Measured properties

formula, source, linear thermal expansion coefficient [10⁻⁶/K]
"ZrW2O8 (P213, cubic P2_13, 0.45 to 400 K)", experimental, -9.4
"Al23O27N5 (ceramic, ALON, cubic, 303 to 473 K)", experimental, 5.8
"SrVO3 (oxygen-nonstoichiometric (3-delta), in 10% H2-N2, 300 to 1223 K)", experimental, 18
"MgAl2O4 (Fd-3m, spinel, 373 to 1373 K)", experimental, 9.2
"Zn (polycrystal, chill cast, 293 to 573 K)", experimental, 36
"Sr2MgMo0.8Nb0.2O6 (perovskite, oxygen-deficient, in 5% H2-N2, 573 to 1273 K)", experimental, 15
"YBa2Cu3O7 (along c, 293 K)", experimental, 17
"MgHfW3O12 (orthorhombic, along c, 400 to 873 K)", experimental, -2.9
Ni (500 K), experimental, 15
"Be (P63/mmc, α, hcp, along c, 1073 K)", experimental, 18
Pb (273 to 373 K), experimental, 31
GaAs (100 K), experimental, 2
"Ca2SiO4 (β, 298 to 1273 K)", experimental, 14
Ce (300 K), experimental, 5.3
CaO (1000 K), experimental, 14
NdS (300 to 1350 K), experimental, 15
KCl (300 K), experimental, 37
"AlSb (F-43m, sphalerite, 298 K)", experimental, 3.5
"Cr0.83Fe0.17 (film, electrodeposited, 18% Fe taken as weight percent, 293 to 1073 K)", experimental, 10
"Ge (Fd-3m, diamond, 800 K)", experimental, 7.9
"Pr (P63/mmc, α, double close-packed hexagonal, polycrystalline average, 297 K)", experimental, 6.7
"Sr0.97Ti0.20Fe0.80O3 (oxygen-deficient (3-delta), approximate temperature range, 773 to 1073 K)", experimental, 27
"NaCrSi2O6 (ureyite, d100 spacing, along a*, 297 to 873 K)", experimental, 6.9
Ta2O5, experimental, 4.7
"Yb (fcc, 293 K)", experimental, 25
"LaB6 (stoichiometric, 1573 K)", experimental, 8.2
AgCl (cubic), experimental, 32
NbC (300 to 773 K), experimental, 6.2
"BeO (ceramic, 99.5% pure ceramic, 273 to 673 K)", experimental, 7.5
"ZrN (Fm-3m, B1)", experimental, 6
"Be3Al2Si6O18 (emerald, in the basal plane, 273 to 358 K)", experimental, 1
"TiO2 (along a, 299 to 513 K)", experimental, 7.9